Reported measurements

formula, source, unit cell
"Li2CsC60 (Fm-3m, fcc)", experimental, a = 14.12 Å
K3EuSi6O15(H2O)2, experimental, "a = 14.852 Å, b = 15.902 Å, c = 7.243 Å"
"SiO2 (MC tridymite, 295 K)", experimental, "a = 18.52 Å, b = 5 Å, c = 23.81 Å"
K4(UO2)(CO3)2(O2)(H2O), experimental, "a = 6.967 Å, b = 9.216 Å, c = 18.052 Å"
TbH0.20 (775 K), experimental, "a = 3.651 Å, c = 5.774 Å"
Gd (291 K), experimental, c = 5.782 Å
"Sc3Re2Si3 (monoclinic, unique axis c, gamma 125.92 deg)", experimental, "a = 19.604 Å, b = 13.741 Å, c = 5.339 Å"
"CuSe (klockmannite, deformed covellite, 298 K)", experimental, "a = 14.206 Å, c = 17.25 Å"
Al4Mn (hexagonal), experimental, "a = 28.4 Å, c = 12.4 Å"
"UFe2Ge2 (I4/mmm, ThCr2Si2 type)", experimental, "a = 4.024 Å, c = 9.964 Å"
BiSe (hP12), experimental, a = 4.18 Å
"MgF2 (P42/mnm, rutile)", experimental, "a = 4.64 Å, c = 3.06 Å"
MnZn2Ta2O8 (monoclinic), experimental, a = 19.286 Å
"NdMnO2.96 (orthorhombic perovskite, quenched from 1400 C in air)", experimental, "a = 5.408 Å, b = 5.788 Å, c = 7.555 Å"
"Co (Fm-3m, γ (β), face-centered cubic, high-temperature form, stable above about 417 C)", experimental, a = 3.544 Å
"Pb3SO6 (γ, orthorhombic, 973 K)", experimental, a = 9.69 Å